Experimental results

HgAl2Se4 (I-4, defect chalcopyrite, to disordered NaCl type, on compression) by measurement -> transition pressure 13 GPa
KHSO4 (II, to IV, 433.2 K) by measurement -> transition pressure 0.23 GPa
SbBr3 (I, to phase II, 398 K) by measurement -> transition pressure 0.22 GPa
Se (Se-V (β-Po type), to bcc Se-VI) by measurement -> transition pressure 140 GPa